Researchers measured MoSi2 (film, volume diffusion, for As, 923 K) and found that its diffusion coefficient is 6e-14 cm²/s.
When Cu0.131Ag0.340Au0.529 (ternary interdiffusion, main coefficient, Au as solvent, for Ag, 998 K) is measured, the diffusion coefficient is 1.3e-10 cm²/s.
When Si (for Al, 1673 K) is measured, the diffusion coefficient is 2e-10 cm²/s.
Researchers measured SiC (for B, 1973 K) and found that its diffusion coefficient is 1.5e-12 cm²/s.
When Si (for P, 1373 K) is measured, the diffusion coefficient is 3.3e-13 cm²/s.
Researchers measured B (polycrystal, fine crystalline material, low-concentration range, under hydrogen, for Fe, 2308 K) and found that its diffusion coefficient is 5e-06 cm²/s.
When Fe (self-diffusion, for Fe, 1033 K) is measured, the diffusion coefficient is 1.5e-12 cm²/s.
When SiO2 (amorphous, film, for Ga, 1173 K) is measured, the diffusion coefficient is 1.3e-13 cm²/s.